Laboratory data

| composition | diffusion prefactor D0 [cm²/s], measured |
|---|---|
| Mg (chemical diffusion, dilute Be, for Be, 773 to 873 K) | 8.06 |
| GaAs (film, delta-doped, 5 s anneals, for Be, 873 to 1273 K) | 2e-05 |
| Ag0.9909Sn0.0091 (polycrystal, for Ag, 973 to 1123 K) | 0.17 |
| Cu (dilute, for Fe, 973 to 1348 K) | 1.4 |